Laboratory data

[lab-measured] Ti (polycrystal, alpha, commercially pure, 273 to 373 K): thermal conductivity = 17 W/(m K)
[lab-measured] MgAl2O4 (ceramic, spinel, 298 K): thermal conductivity = 16 W/(m K)
[lab-measured] Si: thermal conductivity = 168 W/(m K)
[lab-measured] Bi (rhombohedral, 373 K): thermal conductivity = 7.53 W/(m K)